{"formula": "Mn2As (powder, Mn(II) site, for Mn, 298 K)", "source": "experimental", "ordered moment [μB]": 3.5}